CrPS4 (C2)
Band gap: 2.0 eV

OsP2
Band gap: 1.2 eV